[measured] Mn3(PO4)B(OH)6 (at 589 nm, seamanite, greatest principal value): refractive index = 1.665
[measured] Na4Fe(CN)6(H2O)10 (at 589 nm, monoclinic, least principal value): refractive index = 1.519
[measured] Ge (low-frequency limit, 298 K): refractive index = 3.98
[measured] MnGeO3 (Pbca, at 589 nm, orthopyroxene (enstatite type), least principal value): refractive index = 1.826
[measured] Fe2(SO4)3(H2O)10 (at 589 nm, quenstedtite, greatest principal value): refractive index = 1.594
[measured] CsTb(SO4)2(H2O)4 (P21/c, at 665 nm, least principal value): refractive index = 1.532
[measured] LiNbO3 (at 587.56 nm, grown from congruent melt, Li/Nb = 0.946, in the basal plane, 297.5 K): refractive index = 2.3002
[measured] LiF (at 2.584e+06 nm, 298 K): refractive index = 3.02